Q: What formation enthalpy has been measured for WBr4O?
A: -551.5 kJ/mol.

Task: give the experimental result for ThOBr2 (298 K).
Answer: formation enthalpy -1129.7 kJ/mol

Task: give the experimental result for WO2.
Answer: formation enthalpy -590.1 kJ/mol

Task: give the experimental result for AlCl3 (298.15 K).
Answer: formation enthalpy -704.2 kJ/mol